- Hg (distorted fcc): heat of fusion (experimental) 2.3 kJ/mol
- Zn (P63/mmc, hcp): heat of fusion (experimental) 6.7 kJ/mol
- W (Im-3m, bcc): heat of fusion (experimental) 46 kJ/mol
- BiF3: heat of fusion (experimental) 25.96 kJ/mol
- Ag: heat of fusion (experimental) 11.95 kJ/mol
- TaCl5 (monoclinic): heat of fusion (experimental) 46.44 kJ/mol
- Li2SO4 (β): heat of fusion (experimental) 8.577 kJ/mol
- Cu (cubic): heat of fusion (experimental) 13.05 kJ/mol
- FeTiO3: heat of fusion (experimental) 90.66 kJ/mol
- CaCl2 (tetragonal): heat of fusion (experimental) 28.2 kJ/mol
- NaCl: heat of fusion (experimental) 28.46 kJ/mol
- Cr2O3: heat of fusion (experimental) 129.7 kJ/mol